Measured properties

Q: What diffusion prefactor D0 has been measured for YBa2Cu3O6.4 (powder, water vapor uptake at 2.3 kPa, OH- diffusion assumed, accompanied by structural change, for OH, 404 to 446 K)?
A: 6.5e-08 cm²/s.

Task: give the experimental result for CdS (for Cu).
Answer: diffusion prefactor D0 0.0015 cm²/s

Q: What diffusion prefactor D0 has been measured for Al (self-diffusion, for Al)?
A: 1.7 cm²/s.

Q: What diffusion prefactor D0 has been measured for Nb0.54U0.46 (γ, chemical interdiffusion, for Nb, 1423 to 1673 K)?
A: 0.064 cm²/s.

Task: give the experimental result for Ca0.16Zr0.84O1.84 (for Ca).
Answer: diffusion prefactor D0 3.6 cm²/s

Task: give the experimental result for Al (for Zn, 630 to 926 K).
Answer: diffusion prefactor D0 0.26 cm²/s

Q: What diffusion prefactor D0 has been measured for Fe (α, for H, 230 to 1100 K)?
A: 0.00075 cm²/s.

Task: give the experimental result for Nb0.65U0.35 (polycrystal, for U, 1473 to 1773 K).
Answer: diffusion prefactor D0 0.004 cm²/s

Q: What diffusion prefactor D0 has been measured for Cd (for Cd, 473 to 558 K)?
A: 0.14 cm²/s.

Q: What diffusion prefactor D0 has been measured for Ni (for Ti)?
A: 0.8 cm²/s.

Task: give the experimental result for Ni (dilute solution, for Cu, 1273 to 1373 K).
Answer: diffusion prefactor D0 0.67 cm²/s

Q: What diffusion prefactor D0 has been measured for Si (interstitial Co, intrinsic Si, for Co, 973 to 1273 K)?
A: 0.02 cm²/s.

Task: give the experimental result for Co (for Co, 1323 to 1523 K).
Answer: diffusion prefactor D0 0.37 cm²/s

Task: give the experimental result for Co0.15Ni0.85 (intrinsic diffusion in concentration gradient, for Co, 1263 to 1423 K).
Answer: diffusion prefactor D0 0.39 cm²/s

Task: give the experimental result for Al (fcc, impurity diffusion, for Mg).
Answer: diffusion prefactor D0 0.15 cm²/s

Task: give the experimental result for Ta (for N, 373 to 1673 K).
Answer: diffusion prefactor D0 0.012 cm²/s

Q: What diffusion prefactor D0 has been measured for CeO2 (Fm-3m, ceramic, fluorite, bulk Ce-Gd cation interdiffusion, Gd2O3 film/CeO2 couple, for Gd, 1259 to 1448 K)?
A: 9.09e-11 cm²/s.

Task: give the experimental result for Ni (for Ni, 973 to 1373 K).
Answer: diffusion prefactor D0 1.7 cm²/s

Task: give the experimental result for Li (polycrystal, for Cu, 323 to 394 K).
Answer: diffusion prefactor D0 0.047 cm²/s

Q: What diffusion prefactor D0 has been measured for V (for O)?
A: 0.019 cm²/s.

Task: give the experimental result for Hf (α (hexagonal), for Hf, along c, 1470 to 1883 K).
Answer: diffusion prefactor D0 0.86 cm²/s

Q: What diffusion prefactor D0 has been measured for BeO (for C)?
A: 0.004 cm²/s.

Q: What diffusion prefactor D0 has been measured for Ni0.524Ga0.476 (polycrystal, for Ga, 1083 to 1384 K)?
A: 0.012 cm²/s.

Task: give the experimental result for Ti (α, for O, 1028 to 1143 K).
Answer: diffusion prefactor D0 16 cm²/s